Q: What vacancy formation energy has been measured for Cu (for Cu)?
A: 120 kJ/mol.